Reported measurements

## Cu (Cu alloy with 2.4-3.5 at% Pt, for Pt)
Experimental results
activation energy of diffusion: 52.5 kcal/mol

## Fe0.9503C0.0497 (polycrystal, for Fe, 1273 to 1573 K)
Experimental results
activation energy of diffusion: 53.8 kcal/mol

## Co2TiO4 (for Co, 1273 to 1473 K)
Experimental results
activation energy of diffusion: 95 kcal/mol

## SiO2 (amorphous, fused silica, molecular diffusion, for Ne)
Experimental results
activation energy of diffusion: 9 kcal/mol